Laboratory data

| compound | microindentation hardness [GPa], measured |
|---|---|
| TiN (film, arc-deposited coating under residual compressive stress, 298 K) | 24.2 |
| TiC (face-centred cubic) | 32 |
| SiC | 25.01 |
| ZnSiP2 (chalcopyrite) | 11 |